compound, source, unit cell
Sm2WO6, measured, "a = 16.81 Å, b = 11.27 Å, c = 5.464 Å"
"B (hexagonal cell, 12 atoms)", measured, "a = 4.91 Å, c = 12.57 Å"
"Al15Mn3Si2 (Pm-3, cubic α(MnSi))", measured, a = 12.6 Å
CdSe (hexagonal), measured, a = 4.298 Å
PbGeS3 (monoclinic), measured, b = 10.5 Å
Sr2ZnGe2OS6 (tetragonal), measured, a = 9.405 Å
"ZrO2 (monoclinic, 298 K)", measured, b = 5.207 Å
Fe10C (I4/mmm), measured, "a = 2.854 Å, c = 2.985 Å"
"Mg0.9678Ag0.0322 (P63/mmc, hcp (A3), quenched solid solution)", measured, "a = 3.191 Å, c = 5.17 Å"
TaH0.8 (orthorhombic), measured, "a = 4.727 Å, b = 4.779 Å, c = 3.43 Å"
CaH2 (orthorhombic), measured, "a = 5.925 Å, b = 3.581 Å, c = 6.776 Å"
"Pu (I4/mmm, δ', 750 K)", measured, "a = 3.339 Å, c = 4.446 Å"
NiO (pseudocubic chemical cell), measured, a = 4.177 Å
Ag2HgSnSe4 (orthorhombic), measured, b = 7.34 Å
"Cs2KLaF6 (Fm-3m, cubic elpasolite)", measured, a = 9.65 Å
Ir4PbSe8 (monoclinic), measured, "a = 15.901 Å, b = 3.73 Å, c = 11.035 Å"
"Au (Fm-3m, fcc, 298 K)", measured, a = 4.078 Å
"LaS2 (P4/nmm, tetragonal (pseudocubic))", measured, "a = 4.09 Å, c = 8.19 Å"
Fe2P (C22), measured, "a = 5.85 Å, c = 3.45 Å"
KCaPO4 (orthorhombic), measured, "a = 9.76 Å, b = 7.625 Å, c = 5.491 Å"
Ca2SnO4 (orthorhombic), measured, "a = 5.753 Å, b = 9.701 Å, c = 3.266 Å"
Ba (bcc), measured, a = 5.013 Å
"In2Zn5O8 (R-3m, (1,5)-type)", measured, "a = 3.327 Å, c = 58.11 Å"
RhVAs (Co2P type), measured, "a = 6.138 Å, b = 3.87 Å, c = 7.259 Å"